compound, source, refractive index
"NaCl (infrared window material, rounded)", measured, 1.5
Bi2O3 (at 580 nm), measured, 2.48
"Mg2SiO4 (at 589 nm, forsterite)", measured, 1.66
"InAs (F-43m, zincblende)", measured, 3.44
"CaAl2Si6O16(H2O)4 (Pc, at 589 nm, yugawaralite, greatest principal value)", measured, 1.502
"GaAs (F-43m, at 1250 nm, zincblende)", measured, 3.42
"Na2H2P2O6(H2O)6 (at 535 nm, middle principal value)", measured, 1.4927
"Ba(OH)2(H2O)8 (at 589 nm, monoclinic)", measured, 1.502
"CaAl2Si2O8 (at 589 nm, anorthite, high-temperature, greatest principal value)", measured, 1.5883
"Os (polycrystal, at 1240 nm)", measured, 2.09
"Ca2.73Na0.65K0.20Al6.31Si11.69O36(H2O)16.66 (levyne, along c)", measured, 1.502
"KH2PO4 (at 347 nm, along c, 293 K)", measured, 1.49